| Crystal | Bandgap (eV) |
|---|---|
| Tl₂Te₃ | 0.7 |
| Tl₄CdI₆ | 2.8 |
| TlI | 2.8 |
| Tl₇Sb₂ | 0 |
| AgTlSe₂ | 0.72 |
| TlMo₆S₈ | 0 |